Measured properties

formula	refractive index (experimental)
Y2O3 (film, at 550 nm, electron-beam evaporated)	1.82
MgTh(NO3)6(H2O)8 (at 589 nm, least principal value)	1.509
KF (long-wavelength electronic limit n_inf, extrapolated)	1.357
SiO2 (at 589 nm, γ-tridymite, greatest principal value)	1.481
CsSc(SO4)2 (P321, at 589 nm, trigonal, anhydrous alum type, in the basal plane)	1.558
ThO2 (film, at 215 nm, 71.3 nm film, graded-index model with dispersion formula)	1.969
Al2O3 (R-3c, at 690 nm, corundum, birefringent)	1.76
FeSO4(H2O)7 (at 589 nm, melanterite, single value)	1.48